Experimental results

compound & method & heat capacity [J/(mol K)] \\
\hline
Ru (298 K) & experiment & 24 \\
NaI (298 K) & experiment & 52 \\
Li (listed as c_v, 293 K) & experiment & 24 \\
CaC2 (C11, 298 K) & experiment & 62 \\
NaCl (298 K) & experiment & 50 \\
HgCl2 (298 K) & experiment & 74 \\
Ni (fcc, 293 K) & experiment & 26 \\
Mo (298 K) & experiment & 24 \\
Ni (Regnault 1840s value) & experiment & 27 \\
Be2C (ceramic, 2-12 wt% impurities or additions, over 90% dense, 302 to 372 K) & experiment & 42 \\
Sb4O6 (cubic, 298.15 K) & experiment & 209 \\
AsI3 (298 K) & experiment & 106 \\
Ca10(PO4)6F2 (fluorapatite, 298 K) & experiment & 752 \\
As & experiment & 24 \\
Ca3Al2O6(H2O)6 (298 K) & experiment & 433 \\
Gd (hexagonal) & experiment & 37 \\
UO2(OH)2 (α, orthorhombic, 298.15 K) & experiment & 114 \\
IrO2 & experiment & 56 \\
Pb2(NH4)Cl5 (283 K) & experiment & 221 \\
Bi2S3 (Pnma, 298 K) & experiment & 122 \\
BiF3 & experiment & 86 \\
AlN (300 K) & experiment & 30 \\
SiC (tabulated as constant-volume specific heat, 300 K) & experiment & 27 \\
PbO2 (298 K) & experiment & 63 \\
SiO2 (crystalline, 300 K) & experiment & 45 \\
KNO3 (273 K) & experiment & 91 \\
Te (291 K) & experiment & 27 \\
Cu (Fm-3m, fcc) & experiment & 25 \\
Ni (298.15 K) & experiment & 26 \\
Be3Al2Si6O18 (beryl) & experiment & 465 \\
ZrO2 (baddeleyite, 298 K) & experiment & 56 \\
Th(SO4)2 (298 K) & experiment & 172 \\